{"formula": "Al (conductivity, pure, 293 K)", "source": "lab-measured", "resistivity [μΩ cm]": 2.7}
{"formula": "Cu0.9768Al0.0232 (293 K)", "source": "lab-measured", "resistivity [μΩ cm]": 4.6}